Values from experiment

As measured, Ba2NaNb5O15 (at 1064 nm, d24) is found to have a second-harmonic coefficient of -13 pm/V.